compound, source, second-harmonic coefficient [pm/V]
"KH2AsO4 (at 1060 nm, d36)", lab-measured, 0.52
"RbTiOPO4 (at 1064 nm, d31)", lab-measured, 3.3